{"formula": "NiI2 (CdX2 type, for Ni-I)", "source": "measured", "bond length [Å]": 2.7}
{"formula": "V7O13 (mean in octahedron 4 (V7-V8), for V-O)", "source": "measured", "bond length [Å]": 1.9}